Reported measurements

compound	Young's modulus (measured) [GPa]
W (same in all crystal directions)	390
Cu (commercially pure)	117
NbB2 (hexagonal)	650
In (293 K)	11
Re	461
Si3N4 (ceramic, typical technical grade)	280
Al2O3 (ceramic, technical ceramic C799, density 3.7 g/cm3)	300
ZrB2 (hexagonal)	503
Pb (tension and compression, approximate or average value)	16
AlN (1673 K)	276
CsBr (polycrystal, Hill average computed from single-crystal elastic constants, 293 K)	22.4
(ZrO2)0.98(Y2O3)0.02 (ceramic, hot-pressed, density 6.038 g/cm3)	213